Measured properties

By experiment, one obtains for LaPO4 (ceramic, monazite, pulsed-current sintered, about 97% dense) a hardness of 4.3 GPa. Measurements on Cr7C3 (trigonal, 298 K) yield a hardness of 14 GPa. Measurements on YBa2Cu3O7 (oxygen-deficient) yield a hardness of 8.7 GPa.